KYbSiS4 is characterized by an energy gap of approximately 2.34 eV.

KClO4 is an insulator with an energy gap of around 6.0 eV.

Consider K2Ag2GeSe4, which has an energy gap of 2.0 eV.

KF is characterized by an energy gap of 10.8 eV.

What is the energy gap of K2EuSiSe5? It is 2.0 eV.

KCeSe4 is a semiconductor whose energy gap is 1.59 eV.